According to lab measurements, SiO2 (amorphous, at 124 nm) has a refractive index of 2.3. In the laboratory, MgAl2O4 (Fd-3m, at 589 nm, spinel, natural, red) shows a refractive index of 1.7. In the laboratory, K2Na4Y2Si16O38(H2O)10 (P21/c, at 589 nm, monteregianite-(Y), middle principal value) shows a refractive index of 1.5. According to lab measurements, Ni(ClO4)2(NH3)6 (at 589 nm) has a refractive index of 1.4. In the laboratory, CaMgSi2O6 (at 589 nm, diopside, natural gem, greatest principal value) shows a refractive index of 1.7. According to lab measurements, H2O (ice, microwave) has a refractive index of 1.8. According to lab measurements, Ge (at 1600 nm) has a refractive index of 4. In the laboratory, Ni (film, at 4400 nm, 298 K) shows a refractive index of 4.3. In the laboratory, CdTe (F-43m, zincblende) shows a refractive index of 2.9. In the laboratory, CaAl2Si6O16(H2O)4 (at 589 nm, yugawaralite, other Yugawara sample, optically negative, middle principal value) shows a refractive index of 1.5. According to lab measurements, NaBi(MoO4)2 (at 643.8 nm, scheelite type, in the basal plane) has a refractive index of 2.3. According to lab measurements, CaF2 (mean index, visible light) has a refractive index of 1.4. In the laboratory, Na2Sr2Al2PO4F9 (P21/c, at 589 nm, bøggildite, least principal value) shows a refractive index of 1.5. According to lab measurements, SrSO4 (Pnma, at 589 nm, celestite, least principal value) has a refractive index of 1.6. In the laboratory, HIO3 (α, greatest principal value) shows a refractive index of 1.9. In the laboratory, Al2SiO5 (sillimanite, average index) shows a refractive index of 1.6. In the laboratory, Ca2Nb2O7 (greatest principal value) shows a refractive index of 2.2. According to lab measurements, SiO2 (amorphous, film, at 8197 nm, chemically deposited layer) has a refractive index of 0.54. In the laboratory, KNbO3 (orthorhombic perovskite (mm2), along a) shows a refractive index of 2.3. According to lab measurements, Al (at 650 nm, 298 K) has a refractive index of 1.5. In the laboratory, LiYF4 (Nd-doped, along c, 298 K) shows a refractive index of 1.5. According to lab measurements, Mg3Al2(SiO4)3 (Ia-3d, at 589 nm, pyrope, approximate) has a refractive index of 1.7. In the laboratory, KZr2(PO4)3 (R-3c, at 589 nm, kosnarite, along c) shows a refractive index of 1.7. According to lab measurements, Ag (at 0.1279 nm, X-ray wavelength) has a refractive index of 1.